Values from experiment

Task: give the experimental result for ZnO (film, at 10 kHz, c-axis-oriented sputtered film, O:Zn 0.93, along c).
Answer: static permittivity 13.4

Task: give the experimental result for AgBr (at 1 MHz, 300 K).
Answer: static permittivity 13.1

Task: give the experimental result for Bi0.65Na0.35Ti0.7Ni0.15Zr0.15O3 (film, perovskite, rhombohedral, at 100 kHz, sol-gel film, 298 K).
Answer: static permittivity 348

Task: give the experimental result for BaTiO3 (ceramic, poled, perpendicular to poling axis, free (constant stress), low signal, 298 K).
Answer: static permittivity 1450